composition & method & microindentation hardness [kgf/mm²] \\
\hline
WC (simple hexagonal, 50-200 g load, 298 K) & experiment & 2100 \\
Fe0.96Ge0.04 (α solid solution, heat treated at 1000 C) & experiment & 140 \\
WSi2 (100 g load) & experiment & 1310 \\
La3Si2 (load 30-80 g) & experiment & 525 \\